Laboratory data

As measured, As2S3 (amorphous, average bond length, for As-S) is found to have a bond length of 2.27 Å.
CrO2 (rutile type, the four equal bonds of the octahedron, for Cr-O) was studied experimentally, and its bond length equals 1.911 Å.
As measured, Mg2Sn (for Mg-Sn) is found to have a bond length of 2.93 Å.
CoPt (disordered, average over random site occupation, 298 K) was studied experimentally, and its bond length equals 2.653 Å.
Ca (Im-3m, γ, A2 (bcc), for Ca-Ca, 740 K) was studied experimentally, and its bond length equals 3.88 Å.
DyFe2Si2 (I4/mmm, ThCr2Si2 type, for Si-Si) was studied experimentally, and its bond length equals 2.587 Å.
As measured, RbPaF6 (mean of 10 neighbours, for Rb-F) is found to have a bond length of 2.96 Å.
As measured, Ag2Cr2O7 (bridging Cr-O bond, longer than non-bridging, for Cr-O) is found to have a bond length of 1.78 Å.
CuO (first shell, for Cu-O) was studied experimentally, and its bond length equals 1.95 Å.
Nd2(OH)4SO4(H2O)2 (powder, shortest rare earth-hydroxyl oxygen distance, for Nd-O) was studied experimentally, and its bond length equals 2.377 Å.
As measured, ThB4 (P4/mbm, ThB4 type, shortest B-B, between B6 octahedra along c, for B-B) is found to have a bond length of 1.74 Å.
U (for U-U, 298 K) was studied experimentally, and its bond length equals 2.77 Å.
As measured, K2Mo8O16 (Mo(1)-O(2), distorted clusters, for Mo-O) is found to have a bond length of 2.037 Å.
As measured, KBr (Fm-3m, NaCl structure, for K-Br, 298 K) is found to have a bond length of 3.2991 Å.
Cu3(H2O)16Zr2F14 (average Zr-F, eight-coordinate Zr, for Zr-F) was studied experimentally, and its bond length equals 2.105 Å.
As measured, BAs (F-43m, zinc blende, for B-As) is found to have a bond length of 2.069 Å.
As measured, YF3 (Pnma, orthorhombic, eight nearest F neighbours, for Y-F) is found to have a bond length of 2.3 Å.
BaAl2Si2O8 (celsian, shortest of nine Ba-O distances, for Ba-O) was studied experimentally, and its bond length equals 2.67 Å.
As measured, ZrF3 (for Zr-F) is found to have a bond length of 1.98 Å.
As measured, As4S4 (C2/c, alacranite (beta, high-temperature form), typical intramolecular value, for As-As) is found to have a bond length of 2.6 Å.
As measured, Bi4In2Pb4S13 (shortest, tetrahedral In site, for In-S) is found to have a bond length of 2.417 Å.
CoSbS (Pmn21, marcasite type (costibite), shortest of three, for Co-S, 298 K) was studied experimentally, and its bond length equals 2.303 Å.
Cd2Mn3O8 (Mn5O8 type, average over six Cd-O distances, for Cd-O) was studied experimentally, and its bond length equals 2.35 Å.
As measured, Co5Ge2.2Nd6 (P-6m2, for Nd-Ge) is found to have a bond length of 3.177 Å.